Laboratory data

In the laboratory, GaP (X valley, 300 K) shows a band gap of 2.27 eV.
According to lab measurements, WTe2 (monolayer, 1T', quantum spin Hall monolayer on bilayer graphene/6H-SiC, scanning tunneling spectroscopy) has a band gap of 0.06 eV.